Experiment gives Am0.33TaO3 (La0.33NbO3 type) a unit cell of a = 3.889 Å, c = 7.82 Å.
Experiment gives (Sr4Sc2O6)Fe2P2 (P4/nmm) a unit cell of a = 4.016 Å.
Experiment gives Al60.3Cu30Fe9.7 (O orthorhombic approximant) a unit cell of a = 32.16 Å, b = 116.34 Å, c = 19.85 Å.
Experiments find that Fe2P2O7 (triclinic, C-centred cell, Z=2) has a unit cell of a = 6.649 Å, b = 8.484 Å, c = 4.488 Å.
Experiment gives Ba(Sc0.5Re0.5)O3 (perovskite, (NH4)3FeF6 structure) a unit cell of a = 8.163 Å.
Experiment gives Mg2TiO4 (Fd-3m, powder, qandilite, 298 K) a unit cell of a = 8.442 Å.
Experiments find that KCeF4 (Fm-3m, CaF2 type (C1)) has a unit cell of a = 5.89 Å.
Experiment gives CuInSe2 (I-42d, film, chalcopyrite, 298 K) a unit cell of a = 5.791 Å, c = 11.585 Å.
Experiment gives Bi0.65Pb0.35Fe0.4Cr0.25Ti0.35O3 (R3, powder, B-site ordered double perovskite, 298 K) a unit cell of a = 5.573 Å, c = 13.753 Å.
Experiments find that ZnFe2O4 (Fd-3m, spinel) has a unit cell of a = 8.434 Å.
Experiment gives Fe65Si35 (powder, bcc, mechanically alloyed 75 h, nanocrystalline, 298 K) a unit cell of a = 2.823 Å.
Experiment gives YbFe2 (Fd-3m, MgCu2 type (C15)) a unit cell of a = 7.239 Å.
Experiments find that CaCl2 (hydrophilite) has a unit cell of a = 6.26 Å, b = 6.43 Å, c = 4.17 Å.
Experiments find that La0.8Sr0.2Fe0.8Ni0.2O3 (powder, orthorhombic perovskite, oxygen content 3-delta, delta not stated; calcined at 900 C) has a unit cell of a = 5.534 Å, b = 7.815 Å, c = 5.505 Å.
Experiments find that BN (R3m, rhombohedral, hexagonal axes) has a unit cell of a = 2.504 Å, c = 10.01 Å.
Experiments find that S (polymeric, monoclinic, chain axis) has a unit cell of b = 9.26 Å.
Experiment gives TaB2 (P6/mmm, AlB2 type) a unit cell of a = 3.074 Å, c = 3.29 Å.
Experiment gives Y3Al5O12 (Ia-3d, ceramic, garnet, Ce-doped, radiation-synthesised) a unit cell of a = 12.012 Å.
Experiments find that K2ThO3 (hexagonal cell, β-K2TbO3 type (Li2SnO3 type)) has a unit cell of a = 3.7 Å, c = 18.77 Å.
Experiment gives DyGa (CrB type) a unit cell of a = 4.3 Å.
Experiments find that CuInSnSe4 (tetragonal) has a unit cell of c = 11.34 Å.
Experiment gives Tc4Si7 (tP44 chimney-ladder) a unit cell of a = 5.737 Å, c = 18.1 Å.
Experiment gives Tb2GeO5 (monoclinic, unique axis c setting) a unit cell of a = 14.99 Å, b = 10.66 Å, c = 6.9 Å.
Experiments find that NaMnSb (P4/nmm, powder) has a unit cell of a = 4.478 Å, c = 7.555 Å.
Experiments find that Cd3(PO4)2 (β') has a unit cell of a = 9.17 Å, b = 10.321 Å, c = 24.889 Å.
Experiments find that LiF (cF8) has a unit cell of a = 4.03 Å.
Experiments find that RhO2 (P42/mnm, rutile) has a unit cell of a = 4.489 Å, c = 3.09 Å.
Experiment gives LiRhGeO4 (powder, spinel) a unit cell of a = 8.38 Å.
Experiment gives SiO2 (P42/mnm, stishovite, 298 K) a unit cell of a = 4.18 Å, c = 2.65 Å.
Experiments find that Cu4PbBiFeS6 (miharaite) has a unit cell of a = 10.88 Å.
Experiments find that La1.9Ca0.1CuO4 (tetragonal, nominal O4, 298 K) has a unit cell of a = 3.78 Å, c = 13.158 Å.
Experiments find that Mg0.781Co0.1315Mn0.0875SiO3 (orthopyroxene, synthetic, composition from site occupancies) has a unit cell of a = 18.246 Å, b = 8.839 Å, c = 5.196 Å.